Values from experiment

LiGaS2 (at 2300 nm, d31) by measurement -> second-harmonic coefficient 5.8 pm/V
Li2SO4(H2O) (monoclinic, point group 2, d34) by measurement -> second-harmonic coefficient 0.23 pm/V
KNbO3 (at 1064 nm, orthorhombic, d15) by measurement -> second-harmonic coefficient -12.36 pm/V
Ba2NaNb5O15 (at 1060 nm, d24) by measurement -> second-harmonic coefficient -13.2 pm/V
ZnO (d31) by measurement -> second-harmonic coefficient 1.95 pm/V
K3Li2Nb5O15 (at 1064 nm, d33) by measurement -> second-harmonic coefficient 11.2 pm/V
Nd0.05Y0.95Al3(BO3)4 (at 710 nm, d11) by measurement -> second-harmonic coefficient 1.68 pm/V
YCa4O(BO3)3 (at 1064.2 nm, d13) by measurement -> second-harmonic coefficient -0.73 pm/V
KNbO3 (at 1064 nm, d32, IRE sign convention, sign disputed) by measurement -> second-harmonic coefficient 12.9 pm/V
LiNbO3 (at 852 nm, d31, congruent composition) by measurement -> second-harmonic coefficient 4.8 pm/V
KNbO3 (at 852 nm, d32, absolute measurement) by measurement -> second-harmonic coefficient 11 pm/V
CuInS2 (at 10600 nm, tetragonal, d36) by measurement -> second-harmonic coefficient 9.6 pm/V
GaP (cubic, d14) by measurement -> second-harmonic coefficient 37 pm/V
NH4H2PO4 (at 825 nm, d36) by measurement -> second-harmonic coefficient 0.66 pm/V
LiNbO3 (at 1313 nm, d31, absolute value, congruent (Li/Nb = 0.946)) by measurement -> second-harmonic coefficient 3.2 pm/V
Se (at 10600 nm, trigonal, d11) by measurement -> second-harmonic coefficient 97 pm/V
AgGaS2 (I-42d, chalcopyrite, d36) by measurement -> second-harmonic coefficient 12 pm/V
KH2AsO4 (d36) by measurement -> second-harmonic coefficient 0.41 pm/V
TeO2 (paratellurite, d14) by measurement -> second-harmonic coefficient 0.39 pm/V
KNbO3 (at 1060 nm, d31) by measurement -> second-harmonic coefficient 11.5 pm/V
PbTiO3 (d31) by measurement -> second-harmonic coefficient 35.3 pm/V
KNbO3 (at 1064 nm, orthorhombic, d31) by measurement -> second-harmonic coefficient 11.9 pm/V
NH4H2PO4 (point group -42m, d36) by measurement -> second-harmonic coefficient 0.57 pm/V
KNbO3 (at 1064.2 nm, d31, point group mm2) by measurement -> second-harmonic coefficient -12.88 pm/V
Ag3AsS3 (d+, effective combination, not a single component) by measurement -> second-harmonic coefficient 11.6 pm/V
CdHg(SCN)4 (at 1064 nm, d36, absolute value, relative to KDP d36) by measurement -> second-harmonic coefficient 1.4 pm/V
KNbO3 (at 1064 nm, d311) by measurement -> second-harmonic coefficient 9.4 pm/V
CsTiOAsO4 (at 1320 nm, d31, absolute value) by measurement -> second-harmonic coefficient 1.1 pm/V
K3Li2Nb5O15 (at 1064.2 nm, tetragonal, d31) by measurement -> second-harmonic coefficient 7 pm/V
KNbO3 (at 1064 nm, d24, absolute measurement) by measurement -> second-harmonic coefficient 12.5 pm/V
BiB3O6 (d211, full tensor notation) by measurement -> second-harmonic coefficient 2.3 pm/V
BaTiO3 (at 1060 nm, tetragonal, d32, rescaled to newer KDP d36) by measurement -> second-harmonic coefficient 14.4 pm/V